Values from experiment

- AlBr3: heat of fusion (experimental) 11.3 kJ/mol
- NH3 (solid): heat of fusion (experimental) 5.648 kJ/mol
- RbF: heat of fusion (experimental) 22.88 kJ/mol
- KHF2 (β): heat of fusion (experimental) 6.619 kJ/mol
- Pb: heat of fusion (experimental) 4.98 kJ/mol
- KNO3: heat of fusion (experimental) 10 kJ/mol
- RbOH: heat of fusion (experimental) 8 kJ/mol
- TlCl: heat of fusion (experimental) 15.56 kJ/mol
- Rn: heat of fusion (experimental) 3 kJ/mol
- PbBi4Te7: heat of fusion (experimental) 292 kJ/mol
- PuCl3: heat of fusion (experimental) 55.65 kJ/mol
- Cl2 (solid): heat of fusion (experimental) 6.758 kJ/mol
- Sb2Te3 (rhombohedral): heat of fusion (experimental) 99 kJ/mol
- Y: heat of fusion (experimental) 11.394 kJ/mol
- Ta: heat of fusion (experimental) 36 kJ/mol
- Ar (solid): heat of fusion (experimental) 1.183 kJ/mol
- NaCl: heat of fusion (experimental) 28.16 kJ/mol
- Cd: heat of fusion (experimental) 6.21 kJ/mol
- Ca(BO2)2: heat of fusion (experimental) 74.1 kJ/mol
- NaOH: heat of fusion (experimental) 5.8 kJ/mol
- Na2SO4(H2O)10 (incongruent, melts in its own crystal water): heat of fusion (experimental) 69 kJ/mol
- Nd (β): heat of fusion (experimental) 7.14 kJ/mol
- Au: heat of fusion (experimental) 13 kJ/mol
- SnTe: heat of fusion (experimental) 33.5 kJ/mol